Measured properties

- H2O (at 691 nm, hexagonal ice, along c, 269.55 K): refractive index (lab-measured) 1.3081
- RbH2AsO4 (at 546 nm, paraelectric, point group -42m, in the basal plane): refractive index (lab-measured) 1.56
- YAlO3 (Pnma, orthorhombic, at laser wavelength, 1064-1080 nm, middle principal value): refractive index (lab-measured) 1.943
- ZnS (at 633 nm, along [001]): refractive index (lab-measured) 2.35
- Sb2S3 (film, mean over transparent range 0.6-15 um): refractive index (lab-measured) 2.5
- RbI (at 10600 nm): refractive index (lab-measured) 1.61
- As40S60 (amorphous, film, at 632.8 nm, after light exposure, film under 100 nm thick): refractive index (lab-measured) 2.622
- Na2ZrSi4O11 (at 589 nm, vlasovite, least principal value): refractive index (lab-measured) 1.606